Experimental results

composition	Poisson's ratio (measured)
Ni (polycrystal, nanocrystalline electrodeposit, grain size 96 nm, quasi-isotropic)	0.279
Cu ((100) face, in-plane ratio, from elastic compliances, along [100])	0.42
SiC (reinforcement particles)	0.2
Mo (bcc, 298 K)	0.32
Si3N4 (ceramic, hot pressed)	0.26
Ti (hexagonal)	0.36
Te	0.25
Si3N4 (ceramic, β, hot-pressed at 1800 C, glassy grain boundary phase)	0.29